- Ge (double acceptor, -/2-, for Zn): defect level above the valence band (experimental) 0.09 eV